Laboratory data

In the laboratory, Rh (fcc) shows a work function of 4.65 eV.